Laboratory data

Sb2S3 (amorphous, film, SILAR-grown film) was studied experimentally, and its optical gap equals 1.8 eV.
As measured, In2O3 (film, doped with 2 at% Eu (Eu/In), direct transition, Tauc plot) is found to have an optical gap of 4.1 eV.
As measured, CdS (film, direct; chemical bath, 0.1 mol/L ammonia, disordered sheet structure, UV-vis Tauc plot) is found to have an optical gap of 2.57 eV.
As measured, Ca12Al14O33 (approximate value, undoped insulating) is found to have an optical gap of 5.0 eV.
GeSe2 (amorphous, Tauc gap, 298 K) was studied experimentally, and its optical gap equals 2.18 eV.
As measured, SnO2 (bulk, absorption edge plot) is found to have an optical gap of 3.5 eV.
Si0.93H0.07 (amorphous, film, a-Si:H, 7% H by SIMS, sputtered, optical transmission) was studied experimentally, and its optical gap equals 1.68 eV.
As measured, LuFeO3 (Pnma, powder, orthorhombic perovskite, direct-transition Tauc fit, UV-vis absorbance) is found to have an optical gap of 2.06 eV.
As measured, WO3 (film, hexagonal, hydrothermal microcrystal film on FTO, UV-vis Tauc plot) is found to have an optical gap of 2.75 eV.
As measured, ZnO (film, direct, rough non-continuous spray-pyrolysed film from zinc chloride, Tauc plot) is found to have an optical gap of 3.25 eV.
As measured, Ca5(PO4)2(SiO4) (Pnma, powder, diffuse reflectance) is found to have an optical gap of 5.16 eV.
As measured, As5Ge35S60 (amorphous, film, as-deposited, normal-incidence evaporation, Tauc plot) is found to have an optical gap of 2.05 eV.
CuGa2O4 (amorphous, film, as-deposited by RF sputtering, not crystallized, Tauc plot) was studied experimentally, and its optical gap equals 3.59 eV.
As measured, CdS (film, cubic, direct, layer in ZnS/CdS bilayer on glass, Tauc plot) is found to have an optical gap of 2.56 eV.
C (amorphous, film, tetrahedral amorphous carbon (ta-C), E04 gap (absorption coefficient 10^4 cm-1), 80% sp3, optical absorption) was studied experimentally, and its optical gap equals 2.5 eV.
As measured, PbTe (direct transitions, extrapolated absorption edge, optical absorption, 300 K) is found to have an optical gap of 0.32 eV.
As measured, SnS (P213, film, cubic) is found to have an optical gap of 1.64 eV.
CuGa0.5Fe0.5O2 (film, delafossite, direct) was studied experimentally, and its optical gap equals 3.4 eV.
As measured, ZnSe (F-43m, film, zincblende, 150 nm thick, nanocrystalline, chemical bath deposited, optical absorption) is found to have an optical gap of 3.16 eV.
As measured, La2Ti2O7 is found to have an optical gap of 4.0 eV.
As measured, CdS (film, 10 at% Mo-doped, SILAR-grown) is found to have an optical gap of 2.47 eV.
Gd2.1Lu0.9Al5O12 (Ia-3d, garnet, UV/vis absorption) was studied experimentally, and its optical gap equals 6.17 eV.
As measured, Sn0.9Mg0.1O2 (P42/mnm, film, rutile, nominal 10% Mg doping, chemical bath deposited) is found to have an optical gap of 3.42 eV.
MoO3 was studied experimentally, and its optical gap equals 2.9 eV.
As measured, S (α, optical, 300 K) is found to have an optical gap of 2.6 eV.
As measured, AgSbS2 (300 K) is found to have an optical gap of 1.73 eV.
Cu2O (approximate value) was studied experimentally, and its optical gap equals 2.2 eV.
SnS (film, orthorhombic, doped with 3% Sb, annealed at 573 K, 400 nm thick, UV/Visible absorption) was studied experimentally, and its optical gap equals 1.5 eV.
As measured, Si (amorphous, film, hydrogenated a-Si:H, H content unstated; approximate, energy where absorption is 10^4 cm-1, optical absorption, 300 K) is found to have an optical gap of 1.8 eV.
HfO2 (film, ion-beam sputtered, deposition run 9 of 9, highest gap, spectrophotometry) was studied experimentally, and its optical gap equals 5.02 eV.
BaO (approximate optical threshold, optical absorption, 298 K) was studied experimentally, and its optical gap equals 4.2 eV.
CdTe (F-43m, film, zincblende, direct allowed transition, optical transmission) was studied experimentally, and its optical gap equals 1.51 eV.